Reported measurements

According to lab measurements, Os (298.15 K) has a standard entropy of 33 J/(mol K).
In the laboratory, KMg3AlSi3O10(OH)2 (phlogopite, 298 K) shows a standard entropy of 328 J/(mol K).
In the laboratory, NaCN (298.15 K) shows a standard entropy of 118 J/(mol K).
In the laboratory, TiO (298 K) shows a standard entropy of 35 J/(mol K).
In the laboratory, PbO (298 K) shows a standard entropy of 65 J/(mol K).
In the laboratory, Al2S3 (P63mc, hexagonal, 298.15 K) shows a standard entropy of 117 J/(mol K).
According to lab measurements, Bi (rhombohedral, 298 K) has a standard entropy of 57 J/(mol K).
In the laboratory, Fe0.947O (wüstite, 298 K) shows a standard entropy of 57 J/(mol K).
According to lab measurements, Ag2S (orthorhombic, 298.15 K) has a standard entropy of 146 J/(mol K).
In the laboratory, AsS (β, realgar, 298.15 K) shows a standard entropy of 64 J/(mol K).
According to lab measurements, Sn (β, tetragonal) has a standard entropy of 52 J/(mol K).
According to lab measurements, BeI2 (298 K) has a standard entropy of 121 J/(mol K).
According to lab measurements, CaSi (Cmcm, orthorhombic, 298.15 K) has a standard entropy of 45 J/(mol K).
According to lab measurements, Te3O3(PO4)2 (298 K) has a standard entropy of 329 J/(mol K).
According to lab measurements, SrCl2 (298.15 K) has a standard entropy of 115 J/(mol K).
According to lab measurements, Al2Si2O5(OH)4 (kaolinite, 298.15 K) has a standard entropy of 203 J/(mol K).
In the laboratory, SiC (F-43m, β, cubic) shows a standard entropy of 17 J/(mol K).
In the laboratory, BeF2 (alpha) shows a standard entropy of 53 J/(mol K).
In the laboratory, HgI2 (coccinite, 298.15 K) shows a standard entropy of 180 J/(mol K).
According to lab measurements, Co(OH)2 (pink precipitate, 298 K) has a standard entropy of 79 J/(mol K).
According to lab measurements, HgSe (F-43m, sphalerite, 298 K) has a standard entropy of 99 J/(mol K).
According to lab measurements, BeO (298 K) has a standard entropy of 14 J/(mol K).
In the laboratory, Fe2O3 (α, 298 K) shows a standard entropy of 87 J/(mol K).
According to lab measurements, NaClO3 (cubic) has a standard entropy of 123 J/(mol K).